Measured properties

Experiments find that CsICl2 (R-3m, at 589 nm, in the basal plane) has a refractive index of 1.611. Experiments find that Mn2Cl(OH)3 (at 589 nm, kempite, middle principal value) has a refractive index of 1.695. Experiment gives Al2O3 (R-3c, at 589 nm, corundum, synthetic ruby, in the basal plane) a refractive index of 1.77. Experiment gives AgCl (mean over 0.4-20 um) a refractive index of 2.